Experimental results

[experimental] RbCl (Fm-3m, NaCl structure, elastic, 298 K): Debye temperature = 169 K
[experimental] Fe (Im-3m, α (bcc), ferromagnetic): Debye temperature = 470 K
[experimental] AlSb (referred to 0 K): Debye temperature = 292 K
[experimental] Pd (high-temperature value, from about a third of theta to theta, resistivity): Debye temperature = 270 K
[experimental] Bi (low-temperature limit, calorimetric, 0 K): Debye temperature = 119 K
[experimental] La1.85Sr0.15CuO4 (ceramic, calorimetric): Debye temperature = 430 K
[experimental] Be (fitted to room-temperature data, calorimetric, 298 K): Debye temperature = 1000 K
[experimental] Ge (Fd-3m, diamond, 0 K): Debye temperature = 370 K
[experimental] Fe (average over temperature range of specific-heat data, calorimetric): Debye temperature = 453 K
[experimental] Li (Im-3m, bcc, low-temperature limit, calorimetric): Debye temperature = 335 K
[experimental] Cu0.8023Zn0.1977 (α, Debye model fit to specific heat, calorimetric): Debye temperature = 302 K
[experimental] Ar (solid, from specific heat below 2 K, calorimetric): Debye temperature = 92 K
[experimental] Pd: Debye temperature = 273 K
[experimental] Ar (solid, calorimetric): Debye temperature = 84 K
[experimental] NaI (from elastic constants, elastic): Debye temperature = 163 K
[experimental] Dy (hcp): Debye temperature = 186 K
[experimental] NaI (Fm-3m, NaCl structure, low-temperature limit, calorimetric, 0 K): Debye temperature = 164 K
[experimental] SiO2 (α-cristobalite, low-temperature limit, approximate, calorimetric): Debye temperature = 475 K
[experimental] TiB2 (low temperature, acoustic modes only convention, calorimetric): Debye temperature = 807 K
[experimental] Cu (from room-temperature mean sound velocity, elastic): Debye temperature = 345 K
[experimental] Cs (high-temperature value, T > theta/5, calorimetric): Debye temperature = 46 K
[experimental] Mg3Si2O5(OH)4 (serpentine, elastic): Debye temperature = 540 K
[experimental] Ba (Im-3m, bcc): Debye temperature = 95 K
[experimental] Mn (low-temperature limit, calorimetric): Debye temperature = 450 K
[experimental] Ba8Ni2.8Si43.2 (clathrate type-I, calorimetric): Debye temperature = 474 K
[experimental] Bi (low-temperature limit, calorimetric): Debye temperature = 117 K
[experimental] Fe86Co4Zr10 (amorphous, calorimetric): Debye temperature = 315 K
[experimental] Sn (semiconducting (grey) tin): Debye temperature = 212 K
[experimental] Be (fitted where Cv is about half the Dulong-Petit value, calorimetric): Debye temperature = 1000 K
[experimental] Fe (Im-3m, bcc, low-temperature limit, calorimetric): Debye temperature = 479 K
[experimental] Mo (Im-3m, bcc): Debye temperature = 376 K
[experimental] PbS (Fm-3m, cubic NaCl, three-dimensional Debye fit, 50 K to room temperature, calorimetric): Debye temperature = 225 K